Researchers measured La(BO2)3 (α, monoclinic) and found that its unit cell is a = 7.96 Å, b = 8.16 Å, c = 6.5 Å.
Researchers measured La0.95Mn0.95O3 (film, cubic perovskite, epitaxial film on SrTiO3(100), approximate composition) and found that its unit cell is a = 3.88 Å.
Researchers measured PbNb2O6 (R3m, changbaiite) and found that its unit cell is a = 10.5 Å, c = 11.55 Å.
Researchers measured Ca2Fe(PO4)2(H2O)4 (anapaite) and found that its unit cell is a = 6.45 Å, b = 6.82 Å, c = 5.9 Å.
Researchers measured Tl4Pt(CN)4CO3 (P4/mcc, tetragonal) and found that its unit cell is a = 9.91 Å, c = 6.49 Å.
Researchers measured CuGa0.3In0.7Se2 (I-42d, chalcopyrite) and found that its unit cell is a = 5.74 Å, c = 11.45 Å.
Researchers measured Mg(OH)2 (brucite) and found that its unit cell is a = 3.15 Å, c = 4.77 Å.
Researchers measured SnO (romarchite) and found that its unit cell is a = 3.79 Å, c = 4.83 Å.
Researchers measured VSi2 (hexagonal) and found that its unit cell is a = 4.56 Å.
When Cu2Se (Fm-3m, antifluorite, cubic phase stable above 120 C) is measured, the unit cell is a = 5.81 Å.
Researchers measured Pb2Sr2YCu3O8 and found that its unit cell is a = 5.39 Å, b = 5.43 Å, c = 15.73 Å.
Researchers measured BaSnS2 (monoclinic) and found that its unit cell is a = 6.08 Å, b = 12.14 Å, c = 6.24 Å.
Researchers measured Zn1.10Mo6S8 and found that its unit cell is a = 9.54 Å, c = 10.28 Å.
Researchers measured Pu (I4/mmm, δ', from linear fit to measured data, high purity, 749 K) and found that its unit cell is a = 3.36 Å, c = 4.34 Å.
Researchers measured ZnTiO3 (R-3, ilmenite) and found that its unit cell is a = 5.08 Å, c = 13.93 Å.
When HgGa2S4 (tetragonal) is measured, the unit cell is a = 5.51 Å, c = 10.23 Å.